Laboratory data

| compound | piezoelectric coefficient d33 [pC/N], experimental |
|---|---|
| Bi4Ti3O12 (ceramic, poled ceramic) | 18 |
| CaBi4Ti4O15 (ceramic, Aurivillius, Mn-doped, textured 91%, TGG) | 25 |
| Na0.48Bi0.48Ba0.04TiO3 (ceramic, 298 K) | 78 |
| LiNbO3 (trigonal, 298 K) | 6 |